Laboratory data

Ca (enthalpy of atomization at 25 C, 298 K) by measurement -> cohesive energy 177 kJ/mol
Sm (heat of sublimation at 298 K, 298 K) by measurement -> cohesive energy 206.7 kJ/mol
Na2Cr2O7 (298 K) by measurement -> cohesive energy 4730.6 kJ/mol
Ru (standard atomisation enthalpy at 298 K, 298 K) by measurement -> cohesive energy 651 kJ/mol
Cu (heat of sublimation) by measurement -> cohesive energy 337.4 kJ/mol
S (standard enthalpy of atomization at 298 K, 298 K) by measurement -> cohesive energy 278.81 kJ/mol
Zn (enthalpy of atomization at 298.15 K, 298.15 K) by measurement -> cohesive energy 130.7 kJ/mol
Be (standard enthalpy of atomization at 298 K, 298 K) by measurement -> cohesive energy 321 kJ/mol
Mg (standard enthalpy of atomisation) by measurement -> cohesive energy 146.4 kJ/mol
Sc (enthalpy of atomisation at 298.15 K, 298.15 K) by measurement -> cohesive energy 377.8 kJ/mol
Mn (enthalpy of atomization at room temperature, 298 K) by measurement -> cohesive energy 283 kJ/mol
Dy (enthalpy of atomisation at 298 K, 298 K) by measurement -> cohesive energy 290.4 kJ/mol
Sr by measurement -> cohesive energy 162.8 kJ/mol
Si (atomization enthalpy of standard state, 298 K) by measurement -> cohesive energy 450.2 kJ/mol
Mn2O3 (enthalpy of atomisation at 298 K, 298 K) by measurement -> cohesive energy 2267.9 kJ/mol
Na (sublimation enthalpy at 298.15 K, 298 K) by measurement -> cohesive energy 108 kJ/mol